E_g(calcium diphosphate) = 8.3 eV. Cerium dioxide (CeO2) has a 3.2 eV band gap.